Measured properties

## LaNi5 (P6/mmm, CaCu5 type, 298 K)
Experimental results
unit cell: a = 5.017 Å, c = 3.977 Å

## Pt2Ga3 (P-3m1, Ni2Al3 type)
Experimental results
unit cell: a = 4.23 Å, c = 5.18 Å

## TiO2 (P42/mnm, rutile)
Experimental results
unit cell: a = 4.593 Å, c = 2.961 Å

## LaSb (Fm-3m, rock salt)
Experimental results
unit cell: a = 6.49 Å

## AgVF6 (powder, cubic CsCl type)
Experimental results
unit cell: a = 9.52 Å

## Ba2InSbO6 (cubic, doubled cell)
Experimental results
unit cell: a = 8.269 Å

## Mn0.33NbS2 (P6322)
Experimental results
unit cell: a = 5.782 Å, c = 12.629 Å

## Y5Si3 (P63/mcm, Mn5Si3 type)
Experimental results
unit cell: a = 8.403 Å, c = 6.303 Å

## Cu0.5Ni1.5SnS4 (Fd-3m, spinel)
Experimental results
unit cell: a = 10.3 Å

## Nd1.1417Fe4B4 (rare-earth sublattice subcell of composite structure, 298 K)
Experimental results
unit cell: c = 3.423 Å

## LaSrAlO4 (I4/mmm, K2NiF4 type)
Experimental results
unit cell: a = 3.761 Å, c = 12.649 Å

## BaTaS3 (P63/mmc, 2H-BaNiO3 type)
Experimental results
unit cell: a = 6.826 Å, c = 5.776 Å

## BaTiO3 (Pm-3m, cubic, 474 K)
Experimental results
unit cell: a = 4.012 Å

## ErMn2 (P63/mmc, powder, MgZn2 type)
Experimental results
unit cell: a = 5.281 Å, c = 8.621 Å

## La2NiMnO6 (ceramic, monoclinic double perovskite, 298 K)
Experimental results
unit cell: a = 5.515 Å, b = 5.462 Å, c = 7.742 Å

## Ta4SiTe4 (orthorhombic)
Experimental results
unit cell: c = 4.799 Å